Values from experiment

## Au (at 600 nm, bulk sample, 298 K)
Experimental results
reflectance: 92.9 %